- SrTaO2N (powder, perovskite, from absorption onset wavelength, diffuse reflectance): optical gap (measured) 2.1 eV
- ZnO (film, undoped nanorod film, Tauc plot, 298 K): optical gap (measured) 3.03 eV
- NaNbO3 (Pm-3m, powder, cubic, polymerised gel synthesis, UV-visible absorption): optical gap (measured) 3.29 eV
- C (diamond, intrinsic absorption edge): optical gap (measured) 5.3 eV
- Ba2BiInS5 (Cmc21, powder, diffuse reflectance, 298 K): optical gap (measured) 1.55 eV
- SbSI (light polarised parallel to c, at absorption coefficient about 100 cm-1, optical absorption edge, along c): optical gap (measured) 1.84 eV
- Cu2O (approximate one-photon absorption edge, 298 K): optical gap (measured) 2.1 eV
- NaTaO3 (powder, solid state reaction, 1147 °C, UV-Vis absorption edge extrapolation): optical gap (measured) 3.98 eV
- ZnO (P63mc, film, 5.8e+19 carriers per cm³, wurtzite, direct, 0.1 at.% F-doped, n-type, band-filling shifted, Tauc plot): optical gap (measured) 3.3 eV
- V2O5: optical gap (measured) 2.3 eV
- TiO2 (I41/amd, film, anatase, indirect, doped with nominal 1 at.% Sm, Tauc plot): optical gap (measured) 3.51 eV
- Pb5S2I6 (approximate value, reflectance, 298 K): optical gap (measured) 2.0 eV
- BiOBr (powder, Kubelka-Munk plot, indirect (exponent 1/2), UV-vis diffuse reflectance): optical gap (measured) 2.72 eV
- WS2 (bulk, indirect, 298 K): optical gap (measured) 1.35 eV
- CuIn0.87Al0.13Se2 (film, absorber layer in photovoltaic device): optical gap (measured) 1.15 eV
- CdS0.6Te0.4 (film, direct allowed transition, Tauc plot): optical gap (measured) 1.54 eV